Reported measurements

composition	Young's modulus (experimental) [GPa]
Si3N4 (whisker, along fibre axis)	372.65
Ta (300 K)	172.5
Al	70.7
MgAl2O4 (Fd-3m, ceramic, spinel)	268